{"formula": "MnSO4(H2O) (C2/c, at 589 nm, szmikite, middle principal value)", "source": "experimental", "refractive index": 1.595}
{"formula": "Cr2O3 (R-3c, at 589 nm, corundum, along c)", "source": "experimental", "refractive index": 2.5}
{"formula": "TeO2 (at 671 nm, tellurite, greatest principal value)", "source": "experimental", "refractive index": 2.35}
{"formula": "Sn (film, at 730 nm, white tin, 293 K)", "source": "experimental", "refractive index": 2.18}
{"formula": "Na4MgV10O28(H2O)24 (at 589 nm, huemulite, least principal value)", "source": "experimental", "refractive index": 1.679}
{"formula": "Si (approximate, infrared transmission region)", "source": "experimental", "refractive index": 3.5}
{"formula": "InAs (at 5000 nm, cubic)", "source": "experimental", "refractive index": 3.46}
{"formula": "HgO (at 550 nm)", "source": "experimental", "refractive index": 2.5}
{"formula": "CaB2O4(H2O)4 (at 589 nm, frolovite, middle principal value)", "source": "experimental", "refractive index": 1.572}
{"formula": "LiI (Eu-activated)", "source": "experimental", "refractive index": 1.95}
{"formula": "Na3.4Ca0.6Al3.45Si8.55O24.15Cl0.85 (at 600 nm, scapolite, natural marialite, in the basal plane)", "source": "experimental", "refractive index": 1.5463}
{"formula": "ZnSe (film, at 1e+06 nm)", "source": "experimental", "refractive index": 3.01}